In the laboratory, Ta (polycrystal, high-voltage e-beam melted ingot; 40 ppm O, 2.8 ppm H) shows a Vickers hardness of 61 kgf/mm².

In the laboratory, Pb4Bi6S13 (cannizzarite, 20 g load, natural mineral) shows a Vickers hardness of 132 kgf/mm².

In the laboratory, Ti (unstrained surface, grade 115 titanium) shows a Vickers hardness of 134 kgf/mm².

In the laboratory, Ag shows a Vickers hardness of 43 kgf/mm².

In the laboratory, Cr3Si (cubic) shows a Vickers hardness of 1005 kgf/mm².

In the laboratory, W2C (β, 298 K) shows a Vickers hardness of 3000 kgf/mm².

According to lab measurements, Al (polycrystal, high purity) has a Vickers hardness of 24 kgf/mm².

In the laboratory, SiC (ceramic, hot-pressed with additives) shows a Vickers hardness of 2500 kgf/mm².

According to lab measurements, VC has a Vickers hardness of 2500 kgf/mm².

According to lab measurements, ZrO2 (ceramic, engineering ceramic) has a Vickers hardness of 1120 kgf/mm².

According to lab measurements, Y3Al5O12 (Ia-3d, garnet, 298 K) has a Vickers hardness of 1700 kgf/mm².

According to lab measurements, TaB2 (VHN50) has a Vickers hardness of 2500 kgf/mm².